formula	Knoop hardness (measured) [kgf/mm²]
SiO2 (amorphous, fused quartz, 300 K)	500
MgAl2O4 (cubic)	1140